Reported measurements

As measured, Cs2CO3 (298 K) is found to have a standard entropy of 204.5 J/(mol K). As measured, CeNi2 (298.15 K) is found to have a standard entropy of 124.32 J/(mol K). As measured, Na2U2O7 (powder, 298.15 K) is found to have a standard entropy of 275.9 J/(mol K). S (monoclinic, 298 K) was studied experimentally, and its standard entropy equals 33.03 J/(mol K). As measured, FeO (298 K) is found to have a standard entropy of 60.8 J/(mol K). SnBr2 (298 K) was studied experimentally, and its standard entropy equals 149.8 J/(mol K). Cs (298 K) was studied experimentally, and its standard entropy equals 85.1 J/(mol K). As measured, P4O10 (hexagonal, 298.15 K) is found to have a standard entropy of 228.86 J/(mol K). As measured, Na4V2O7 (hexagonal, 298 K) is found to have a standard entropy of 318.6 J/(mol K). As measured, GaPO4 (298 K) is found to have a standard entropy of 105 J/(mol K). S (α, 298 K) was studied experimentally, and its standard entropy equals 31.8 J/(mol K). As measured, NbO (298 K) is found to have a standard entropy of 50.208 J/(mol K).